Laboratory data

Cr(OH)3 (fresh precipitate, 298 K) | measured | formation enthalpy -1064 kJ/mol
BN (298 K) | measured | formation enthalpy -251 kJ/mol
CdSO4 (298 K) | measured | formation enthalpy -935 kJ/mol
PbO (298.15 K) | measured | formation enthalpy -217.32 kJ/mol
CaMg(CO3)2 (dolomite, 298 K) | measured | formation enthalpy -2315 kJ/mol
MgB12 (298 K) | measured | formation enthalpy -221.8 kJ/mol
V2O3 (298 K) | measured | formation enthalpy -1239 kJ/mol
K2O4 (298 K) | measured | formation enthalpy -561.03 kJ/mol